| compound | unit cell, lab-measured |
|---|---|
| Ca3Mg(SiO4)2 (merwinite) | a = 13.25 Å, b = 5.29 Å, c = 9.33 Å |
| Na3(NO3)(SO4)(H2O) (darapskite) | a = 10.56 Å, b = 6.91 Å, c = 5.19 Å |
| Tl2Ba2CaCu2O8 (I4/mmm, Tl-2212, tetragonal I4/mmm) | a = 3.86 Å, c = 29.34 Å |
| ZnCl2(HCl)0.5(H2O) | a = 9.26 Å, b = 22.9 Å, c = 8.91 Å |
| Rb2CsC60 (polycrystal) | a = 14.43 Å |
| HoB12 (Fm-3m, UB12 type) | a = 7.49 Å |
| Nb0.5Tc0.5 (Im-3m, bcc) | a = 3.17 Å |
| Ag5SbS4 (stephanite) | a = 7.83 Å |
| GdMnO3 (polycrystal, orthorhombic perovskite) | a = 5.32 Å, b = 5.83 Å, c = 7.44 Å |
| Ba(Nd0.5Pa0.5)O3 (perovskite, (NH4)3FeF6 structure) | a = 8.84 Å |
| Cr2Zr (hexagonal) | a = 5.13 Å |
| BiF3 (cubic, DO3 type) | a = 5.85 Å |
| KTaO3 (cubic) | a = 3.98 Å |
| Rb2LiFeF6 (R-3m, 12L elpasolite, Cs2NaCrF6 type) | a = 5.88 Å, c = 28.79 Å |
| CoSn2 (I4/mcm, C16) | a = 6.36 Å, c = 5.46 Å |
| Se (trigonal A8, 298 K) | a = 4.36 Å, c = 4.96 Å |